[measured] Sb2O3 (B (high-temperature solid)): melting point = 929 K
[measured] Ag2Se (α, bcc anion sublattice): melting point = 1170 K
[measured] Nb2O5 (α): melting point = 1785 K
[measured] ScCl3 (FeCl3 type): melting point = 1240 K
[measured] W (approximate value): melting point = 3680 K
[measured] Co0.75Nb0.25 (P63/mmc, C36 Laves, incongruent, peritectic): melting point = 1537 K
[measured] Os (hexagonal): melting point = 3300 K
[measured] Os (P63/mmc, hcp): melting point = 3327 K
[measured] Hg (trigonal): melting point = 234.29 K
[measured] CuFeS2 (I-42d, chalcopyrite, contradictory reports, 1120 or 1150 K): melting point = 1150 K
[measured] TaB2 (hexagonal): melting point = 3250 K
[measured] Nd3Ga5O12: melting point = 1788 K
[measured] Cs3Bi (Fm-3m, β): melting point = 908 K
[measured] U (approximate value): melting point = 1405 K
[measured] TlCl (Pm-3m, CsCl type): melting point = 700 K
[measured] H2 (solid, triple point, normal hydrogen, 75% ortho): melting point = 13.95 K
[measured] Pu (approximate): melting point = 911 K
[measured] WO2Cl2: melting point = 538.15 K
[measured] Cu2CdGeTe4: melting point = 805 K
[measured] MoOF4: melting point = 371.15 K
[measured] Cd3Cu (incongruent (peritectic)): melting point = 670 K
[measured] B (β): melting point = 2350 K
[measured] TaI5: melting point = 769.15 K
[measured] YCl3: melting point = 970 K
[measured] Na2Se2O5: melting point = 653 K
[measured] U (bcc): melting point = 1406 K
[measured] TaC: melting point = 4156 K
[measured] O (solid): melting point = 54.75 K
[measured] AgCl (Fm-3m, rock salt): melting point = 730 K
[measured] Ca5(PO4)3F (P63/m, apatite, Nd-doped): melting point = 1978 K
[measured] ZrCl4 (under its own vapour pressure; sublimes at 607 K at 1 atm): melting point = 710 K
[measured] Sm (I): melting point = 1345 K